Laboratory data

compound & method & bulk modulus [GPa] \\
\hline
TiO2 (isothermal, Birch-Murnaghan fit with K' = 10.6) & experiment & 188 \\
Fe3S (I-4, tetragonal, Cr3P type, isothermal, fitted with K' = 3.8, NaCl-B2 pressure scale, 300 K) & experiment & 156 \\
KMgF3 (Pm-3m, cubic perovskite, adiabatic, from single-crystal elastic constants, 298 K) & experiment & 76 \\
LiH (adiabatic, 298 K) & experiment & 32 \\
Ag & experiment & 101 \\
Na (293 K) & experiment & 6.3 \\
GaSb (cubic, from single-crystal elastic constants, 298 K) & experiment & 56 \\
Al2O3 (R-3c, corundum (α), ruby, 0.05 mol% Cr3+, to 9 GPa, 300 K) & experiment & 254 \\